formula & method & cohesive energy [kcal/mol] \\
\hline
CaCl2 (standard atomization enthalpy) & experiment & 291 \\
Cr (atomization enthalpy at 298 K, 298 K) & experiment & 95 \\
Cu (heat of sublimation at melting point) & experiment & 79 \\
Hf & experiment & 148 \\
Fe (α, sublimation enthalpy at 298 K, 298 K) & experiment & 97 \\
In (sublimation energy, 0 K) & experiment & 57 \\
Sr (enthalpy of atomization at 298 K, 298 K) & experiment & 39 \\
Bi (heat of sublimation to free atoms, 298 K) & experiment & 50 \\